Laboratory data

composition, source, thermal conductivity [W/(m K)]
Mg (373 K), experimental, 149
KCl (NaCl type), experimental, 6.69
BaTiO3 (ceramic), experimental, 2.6
"CdSb (polycrystal, doped with 1% Ge, p-type, 298 K)", experimental, 1.9
"SiO2 (amorphous, 99.5% silica glass, nominal, 573 K)", experimental, 1.56
"SiO2 (quartz, along a, 311 K)", experimental, 5.88
"Si3N4 (P63/m, ceramic, β, textured ceramic, along the grain alignment direction (grains elongated along c))", experimental, 155
"CdS (P63mc, greenockite, 300 K)", experimental, 27
"UO2 (ceramic, corrected to zero porosity, 1273 K)", experimental, 3.412
"Cu (Fm-3m, fcc, 293 K)", experimental, 410
"ZrB2 (ceramic, 373 K)", experimental, 73
"C (Fd-3m, diamond, approximate, 298 K)", experimental, 2300
"MgO (periclase, 400 K)", experimental, 43.1
"LiLuF4 (I41/a, scheelite, undoped, along a)", experimental, 5
"Bi2Te3 (p-type, electrical conductivity 400 S/cm, 306 K)", experimental, 2.1
Si, experimental, 137